Consider Cu₃TaSe₄, which has a band gap of around 2.35 eV. LaCu₆ is a metal ($E_g$ = 0 eV).